| formula | diffusion prefactor D0 [cm²/s], measured |
|---|---|
| Li (polycrystal, for Ga, 389 to 446 K) | 0.21 |
| Zn (for Au, in the basal plane, 620 to 688 K) | 0.29 |
| CdTe (saturated Te pressure, for Te, 773 to 1073 K) | 0.000166 |
| Bi (self-diffusion, for Bi, along c, 485 to 542 K) | 0.0012 |